Laboratory data

Na (sublimation enthalpy at 298 K, 298 K) by measurement -> cohesive energy 108 kJ/mol
Mn (enthalpy of atomisation at 298.15 K, 298 K) by measurement -> cohesive energy 285 kJ/mol
Rh (standard sublimation enthalpy, 298 K) by measurement -> cohesive energy 556 kJ/mol
Cu (298 K) by measurement -> cohesive energy 338 kJ/mol
Lu (standard enthalpy of atomization, 298 K) by measurement -> cohesive energy 428 kJ/mol
Mo (standard enthalpy of formation of gaseous atoms) by measurement -> cohesive energy 656 kJ/mol
Tl (enthalpy of atomization at room temperature, 298 K) by measurement -> cohesive energy 182 kJ/mol
B (atomization enthalpy at 25 C, 298 K) by measurement -> cohesive energy 565 kJ/mol
Th (enthalpy of sublimation at 25 C, 298 K) by measurement -> cohesive energy 576 kJ/mol
Hf (0 K) by measurement -> cohesive energy 619 kJ/mol
Pd (atomization enthalpy at 0 K, 0 K) by measurement -> cohesive energy 376 kJ/mol
Rb (Im-3m, bcc, sublimation enthalpy near room temperature) by measurement -> cohesive energy 88 kJ/mol
U (enthalpy of atomisation at 298 K, not 0 K, 298 K) by measurement -> cohesive energy 533 kJ/mol
Gd (atomisation enthalpy at 298 K from standard-state element, 298 K) by measurement -> cohesive energy 398 kJ/mol
Ba (standard enthalpy of vaporization to monatomic gas at 298 K, 298 K) by measurement -> cohesive energy 179 kJ/mol
C (graphite, standard enthalpy of atomisation, 298 K) by measurement -> cohesive energy 717 kJ/mol